[lab-measured] Cr0.9761V0.0239: Néel temperature = 135 K
[lab-measured] MnTe: Néel temperature = 307 K
[lab-measured] Mn3Zn0.3Co0.7N (Pm-3m, polycrystal, antiperovskite, canted antiferromagnet): Néel temperature = 260 K
[lab-measured] DyNiC2 (Amm2, CeNiC2 type): Néel temperature = 10 K
[lab-measured] Ca2Mn2O5: Néel temperature = 350 K
[lab-measured] Fe0.33NbS2: Néel temperature = 47 K
[lab-measured] KMnCl3(H2O)2: Néel temperature = 2.7 K
[lab-measured] Mn3ZnN (antiperovskite, on cooling, from volume jump at the antiferromagnetic transition): Néel temperature = 165 K
[lab-measured] MnBi2Te4 (n-type, EDS Mn0.94Bi2.07Te3.99): Néel temperature = 25 K
[lab-measured] GdIr2Si2: Néel temperature = 81 K
[lab-measured] FeSn (hexagonal): Néel temperature = 373 K
[lab-measured] DyNiGe2 (Cmcm, CeNiSi2 type): Néel temperature = 22 K